Values from experiment

VC (cubic) | measured | Knoop hardness 2100 kgf/mm²
W (Im-3m, (001) face, bcc, along [100]) | measured | Knoop hardness 409 kgf/mm²
TiO2 (P42/mnm, rutile) | measured | Knoop hardness 1000 kgf/mm²
SiC (ceramic, 100 g load, dense direct-bonded) | measured | Knoop hardness 2740 kgf/mm²
Al6Si2O13 (ceramic, mullite, 100 g load, ceramic of density 2.80 g/cm3) | measured | Knoop hardness 1450 kgf/mm²
(ZrO2)0.85(Y2O3)0.15 (500 g load) | measured | Knoop hardness 1360 kgf/mm²
TiB2 (hexagonal, HK 0.1) | measured | Knoop hardness 2700 kgf/mm²
CrB (orthorhombic) | measured | Knoop hardness 2100 kgf/mm²